What is the band gap of CuSSe? It has none, as it is a metal.

NbS₂ has no band gap: it is a metal.

The valence and conduction bands of ZnEuGeS₄ are separated by about 2.26 eV.

E_g(ZnS₂) = 2.7 eV.